- BaCl2 (298.15 K): standard entropy (measured) 126 J/(mol K)
- NiF2 (tetragonal, 298 K): standard entropy (measured) 74 J/(mol K)
- S (orthorhombic, 298.15 K): standard entropy (measured) 31.8 J/(mol K)
- SrH2 (298 K): standard entropy (measured) 54 J/(mol K)
- K2SO4 (298 K): standard entropy (measured) 175.7 J/(mol K)
- Ca2MgSi2O7 (akermanite, 298 K): standard entropy (measured) 209.2 J/(mol K)
- CuI (298 K): standard entropy (measured) 96.7 J/(mol K)
- SiC (α, 298 K): standard entropy (measured) 16.62 J/(mol K)
- PbO2 (tetragonal, 298 K): standard entropy (measured) 71.8 J/(mol K)
- Mg2SiO4 (Pnma, forsterite, 298 K): standard entropy (measured) 94.11 J/(mol K)
- Ba (bcc): standard entropy (measured) 62.42 J/(mol K)
- NaOH (298 K): standard entropy (measured) 64 J/(mol K)
- Ca4Ti3O10 (298 K): standard entropy (measured) 328.6 J/(mol K)
- Mg(OH)2 (P-3m1, brucite, assessed for consistency with phase equilibria, 298 K): standard entropy (measured) 63.06 J/(mol K)
- TeCl4 (298 K): standard entropy (measured) 209 J/(mol K)
- KH2AsO4 (298 K): standard entropy (measured) 155 J/(mol K)